FeSe (monolayer, 1 unit cell film on graphitised SiC, nearly unstrained) by measurement -> unit cell a = 3.7 Å
Cs2O (R-3m, anti-CdCl2 type) by measurement -> unit cell a = 4.25 Å, c = 18.967 Å
Ca2GeS4 (orthorhombic) by measurement -> unit cell c = 6.3 Å
Mg2CoH5 (P4/nmm, Mg2CoH5 type) by measurement -> unit cell a = 4.463 Å, c = 6.593 Å
SrNaPO4 (high-temperature hexagonal or trigonal form, 1373 K) by measurement -> unit cell a = 5.45 Å, c = 7.67 Å
Nd6MnGe2S14 (hexagonal) by measurement -> unit cell a = 10.136 Å
Rb2Co3S4 (orthorhombic) by measurement -> unit cell b = 11.04 Å, c = 13.37 Å
CoAs2 (arsenopyrite, 298 K) by measurement -> unit cell a = 5.918 Å